Measured properties

Q: What thermal conductivity has been measured for Ge (400 K)?
A: 43.3 W/(m K).

Q: What thermal conductivity has been measured for Cu0.499Ni0.501?
A: 20.1 W/(m K).

Q: What thermal conductivity has been measured for Sr1.1(Zr0.9Yb0.05Gd0.05)O3.05 (film, plasma-sprayed coating, annealed 360 h at 1600 C, 1273 K)?
A: 2.83 W/(m K).

Task: give the experimental result for Cu2SnS3 (sample with excess chalcogen).
Answer: thermal conductivity 2.8 W/(m K)

Task: give the experimental result for La2Zr2O7 (1273 K).
Answer: thermal conductivity 1.6 W/(m K)

Q: What thermal conductivity has been measured for N2 (solid, 4 K)?
A: 5.6 W/(m K).

Q: What thermal conductivity has been measured for GeTe (300 K)?
A: 7 W/(m K).

Task: give the experimental result for Cu (98-99.9% pure, 473.15 K).
Answer: thermal conductivity 373.32 W/(m K)

Task: give the experimental result for Cu (low-temperature peak value).
Answer: thermal conductivity 10000 W/(m K)

Task: give the experimental result for W (83 K).
Answer: thermal conductivity 217.48 W/(m K)

Task: give the experimental result for Tb (hcp, 298 K).
Answer: thermal conductivity 11 W/(m K)

Q: What thermal conductivity has been measured for Bi0.200Sb0.800 (373 K)?
A: 11.66 W/(m K).